Measured properties

Q: What refractive index has been measured for Na3Fe(SO4)3(H2O)3 (at 589 nm, ferrinatrite)?
A: 1.6.

Task: give the experimental result for NaCa2Al5Si13O36(H2O)14 (at 589 nm, stilbite, middle principal value).
Answer: refractive index 1.5

Task: give the experimental result for ZnTe (F-43m, at 3410 nm, zincblende).
Answer: refractive index 2.7

Q: What refractive index has been measured for LiI (at 470 nm, Li-6 enriched, Eu-activated scintillator)?
A: 2.

Task: give the experimental result for Zn4Si2O7(OH)2(H2O) (at 589 nm, hemimorphite, least principal value).
Answer: refractive index 1.6

Q: What refractive index has been measured for SnS2 (at 589 nm, least principal value)?
A: 2.2.

Task: give the experimental result for ZnSe.
Answer: refractive index 2.4

Task: give the experimental result for CsDy(SO4)2(H2O)4 (P21/c, at 435 nm, least principal value).
Answer: refractive index 1.5

Q: What refractive index has been measured for S (at 589 nm, orthorhombic, middle principal value)?
A: 2.

Q: What refractive index has been measured for PbFe2(AsO4)2(OH)2 (at 589 nm, carminite, natural mineral, Mapimi, least principal value)?
A: 2.1.

Q: What refractive index has been measured for Cs2Ce2(SO4)5(H2O)2 (P21/c, monoclinic, least principal value)?
A: 1.7.

Q: What refractive index has been measured for SiO2 (amorphous, fused silica fibre)?
A: 1.4.